Laboratory data

As measured, Tl (300 K) is found to have a thermal conductivity of 46.1 W/(m K).

Bi (R-3m, α-As type) was studied experimentally, and its thermal conductivity equals 7.87 W/(m K).

GaAs was studied experimentally, and its thermal conductivity equals 43.9 W/(m K).

As measured, CuInSe2 (I-42d, chalcopyrite, 298 K) is found to have a thermal conductivity of 2.9 W/(m K).

Mg2SiO4 (ceramic, forsterite, commercial forsterite ceramic) was studied experimentally, and its thermal conductivity equals 3.8 W/(m K).

As measured, FeSi2 (Cmce, polycrystal, β, Al-doped, bulk, 298 K) is found to have a thermal conductivity of 6 W/(m K).

As measured, Si3N4 is found to have a thermal conductivity of 14.6 W/(m K).

As measured, Fe2O3 (hematite) is found to have a thermal conductivity of 10.5 W/(m K).